Reported measurements

- Er (10 kg load): Vickers hardness (lab-measured) 44 kgf/mm²
- KB5O8(H2O)4 (25 g load, along b): Vickers hardness (lab-measured) 69 kgf/mm²
- ZrB2 (microhardness, load-dependent, approximate guide value): Vickers hardness (lab-measured) 2200 kgf/mm²
- NaFeS2(H2O)2 (C2/c, erdite, average, 15 g load): Vickers hardness (lab-measured) 39 kgf/mm²
- Mg80Y10Cu10 (amorphous, melt-spun metallic glass): Vickers hardness (lab-measured) 218 kgf/mm²
- FeCoCrNi (polycrystal, fcc, load 1.961 N): Vickers hardness (lab-measured) 161 kgf/mm²
- Al2O3 (polycrystal): Vickers hardness (lab-measured) 2370 kgf/mm²
- Nb (polycrystal, bcc, 99.9 wt% pure, recrystallized): Vickers hardness (lab-measured) 115 kgf/mm²
- TiB2 (film, hexagonal TiB2, pulsed d.c. plasma CVD film, HV0.02, about 1.1 um thick on cemented carbide): Vickers hardness (lab-measured) 3000 kgf/mm²
- Cu9S5 (digenite): Vickers hardness (lab-measured) 61 kgf/mm²
- Al8FeMnSi2 (film, reaction-synthesised coating on Co-Cr-Mo alloy, formed at 873 K and 1.50 kg/mm2): Vickers hardness (lab-measured) 927 kgf/mm²
- C (amorphous, film, a-C, dc magnetron sputtered at 50 W): Vickers hardness (lab-measured) 2100 kgf/mm²
- UO2 (uraninite, natural mineral, mean of widely scattered values): Vickers hardness (lab-measured) 765 kgf/mm²
- SiO2 (673 K): Vickers hardness (lab-measured) 700 kgf/mm²
- Fe0.737Si0.166Al0.097 (sendust, 9.6 wt% Si, 5.4 wt% Al): Vickers hardness (lab-measured) 500 kgf/mm²
- Tb ((0001) face): Vickers hardness (lab-measured) 80 kgf/mm²